| formula | Curie-Weiss temperature [K], measured |
|---|---|
| GdInCu4 | -45 |
| Al70Pd20Mn8Co2 (polycrystal, icosahedral quasicrystal, fit above 217 K, 1000 Oe) | 182 |